Measured properties

compound, source, Curie temperature [K]
"Er3Fe5O12 (Ia-3d, garnet, ferrimagnetic ordering, listed as Neel temperature)", lab-measured, 556
"Au4V (I4/m, ordered Ni4Mo type, earlier sample, probably poorer stoichiometry and order)", lab-measured, 43
Ni2MnSn (L21), lab-measured, 360
CrO2, lab-measured, 387
"Fe1.4Mn1.6Si (Fm-3m, Heusler L2_1, approximate)", lab-measured, 117
"Cu(NH4)2Br4(H2O)2 (normal, not deuterated)", lab-measured, 1.789
Gd5Ge2Si2 (first-order transition), lab-measured, 272
"BiMnO3 (film, approximate; thin film, similar to bulk)", lab-measured, 105
LaMn0.95Zn0.05O3, lab-measured, 185
"Cu2MnAl (Heusler, may be too low, transforms to nonmagnetic phase above 600 K)", lab-measured, 630
Fe80B20 (amorphous), lab-measured, 649
TbCo2Fe2B, lab-measured, 719
"LaBaMn2O6 (powder, A-site ordered perovskite, approximate; A-site ordered)", lab-measured, 330
Mn4N, lab-measured, 740
Bi0.9Sm0.1MnO3, lab-measured, 140
GdNi5, lab-measured, 36
"Yb0.89Fe4Sb12 (Im-3, polycrystal, filled skutterudite, approximate onset of weak ferromagnetism)", lab-measured, 13
La0.75Ca0.2MnO3 (La-deficient), lab-measured, 260
MnCu2Ge (tetragonal), lab-measured, 300
PrCuAl (Fe2P type), lab-measured, 36
La2NiMnO6 (annealed), lab-measured, 310
"La0.6Bi0.4Mn0.6Ni0.4O3 (approximate, onset of short-range cluster-glass type ferromagnetism)", lab-measured, 190
ZrFe2, lab-measured, 590
GdCu0.2Fe0.8O2.8F0.2, lab-measured, 660
Ho(OH)3, lab-measured, 2.55
Cd0.9Fe0.1Cr2S4, lab-measured, 108
"Li0.25Zn0.5Fe2.25O4 (Fd-3m, spinel)", lab-measured, 600
"UGe2 (Cmmm, ZrGa2 type)", lab-measured, 52
Gd3Fe5O12 (garnet), lab-measured, 560
UFeO4, lab-measured, 42
Fe1.54Al0.46O3, lab-measured, 810
"Ga0.92Mn0.08As (film, approximate, 15 nm epitaxial layer on GaAs(001), annealed at 280 C)", lab-measured, 80